Laboratory data

NaAl11O17 (β-alumina, non-stoichiometric, Na-rich (Na1+xAl11O17+x/2, x = 0.20 to 0.30), for Na, in the basal plane) by measurement -> diffusion prefactor D0 0.00024 cm²/s
UO2 (intrinsic regime, above 1650 K, for fission gas (Xe, Kr)) by measurement -> diffusion prefactor D0 7.6e-06 cm²/s
Fe (about 0.015 wt% C, for C, 238 to 373 K) by measurement -> diffusion prefactor D0 0.008 cm²/s
Fe (α, paramagnetic-state value, magnetic effect separated, for Cr) by measurement -> diffusion prefactor D0 37.3 cm²/s
KCl (for K, 723 to 1023 K) by measurement -> diffusion prefactor D0 0.065 cm²/s
V (for N) by measurement -> diffusion prefactor D0 0.018 cm²/s
AlSb (for Al, 843 to 893 K) by measurement -> diffusion prefactor D0 2 cm²/s
Al0.2380Ni0.7620 (polycrystal, for Ni, 1273 to 1623 K) by measurement -> diffusion prefactor D0 4.41 cm²/s
ZnS (for Mn) by measurement -> diffusion prefactor D0 2300 cm²/s
Fe (Fm-3m, fcc, for Mn) by measurement -> diffusion prefactor D0 0.35 cm²/s
Ca0.15Zr0.85O1.85 (15 mol% CaO, for O, 973 to 1373 K) by measurement -> diffusion prefactor D0 0.01 cm²/s
Fe0.75Mn0.25 (γ, chemical interdiffusion coefficient, for Mn, 1283 to 1523 K) by measurement -> diffusion prefactor D0 2.83 cm²/s
Nb2O5 (α, at 1 atm O2, for O, 1123 to 1473 K) by measurement -> diffusion prefactor D0 0.012 cm²/s
Ag (vacancy-assisted, for Ag, 1073 K) by measurement -> diffusion prefactor D0 0.4 cm²/s
Zr (α, chemical diffusion, 0.115 at% Pu, for Pu, 973 to 1073 K) by measurement -> diffusion prefactor D0 0.1 cm²/s
Al0.9675Zn0.0211Mg0.0114 (polycrystal, for Zn, 688 to 848 K) by measurement -> diffusion prefactor D0 0.31 cm²/s
LiAl11O17 (β-alumina, for Li, in the basal plane, 473 to 673 K) by measurement -> diffusion prefactor D0 0.00145 cm²/s
Co (for Co) by measurement -> diffusion prefactor D0 0.83 cm²/s
Sn (polycrystal, for Fe, 387 to 462 K) by measurement -> diffusion prefactor D0 0.00048 cm²/s
Fe0.96Si0.04 (α, chemical interdiffusion, for Si, 1073 to 1673 K) by measurement -> diffusion prefactor D0 17 cm²/s
Fe (Fm-3m, γ, fcc, interstitial diffusion, for N) by measurement -> diffusion prefactor D0 0.91 cm²/s
Fe (for Pd, 1373 to 1573 K) by measurement -> diffusion prefactor D0 0.41 cm²/s
Mg2SiO4 (buffer not determined, for Si, 1303 to 1777 K) by measurement -> diffusion prefactor D0 2.19e-05 cm²/s
Ti (Im-3m, β, self-diffusion, for Ti, 1172 to 1813 K) by measurement -> diffusion prefactor D0 0.000358 cm²/s